MgF2 (Irtran-1) by measurement -> Knoop hardness 576 kgf/mm²
Pb2P2Se6 (P21/c, monoclinic) by measurement -> Knoop hardness 106 kgf/mm²
CdTe (cubic) by measurement -> Knoop hardness 45 kgf/mm²
SiO2 (amorphous, fused silica, 298 K) by measurement -> Knoop hardness 550 kgf/mm²
Mg3Si4O10(OH)2 (talc, typical value) by measurement -> Knoop hardness 20 kgf/mm²
SrF2 (Fm-3m, fluorite) by measurement -> Knoop hardness 130 kgf/mm²
C (polycrystal, diamond, sintered) by measurement -> Knoop hardness 7000 kgf/mm²
Cd (polycrystal, 100 g load) by measurement -> Knoop hardness 23.1 kgf/mm²